Laboratory data

AlN (at 10 GHz) by measurement -> static permittivity 8.7
Na2CO3(H2O)10 (293 K) by measurement -> static permittivity 5.3